Measured properties

| formula | elastic constant C13 [GPa], experimental |
|---|---|
| LiCsSO4 (orthorhombic, 298 K) | 14 |
| MgF2 (tetragonal, 298 K) | 62 |
| SiO2 (quartz) | 12 |
| KH2PO4 (tetragonal) | 15 |
| GaN (P63mc, film, wurtzite, on sapphire) | 114 |
| ZnS (hexagonal, 298 K) | 42 |
| CdSe (constant electric field, 298 K) | 39 |
| Re (78 K) | 194 |
| Si3N4 (P63/m, β, whiskers) | 120 |
| Te (trigonal) | 25 |
| Re (adiabatic, 298 K) | 206 |
| Dy (P63/mmc, hcp, 298 K) | 22 |